Reported measurements

composition, source, shear modulus [GPa]
KF (Fm-3m), experimental, 16
"Ti (P63/mmc, α, hcp, shear in {10-10} plane, along [11-20], 298 K)", experimental, 34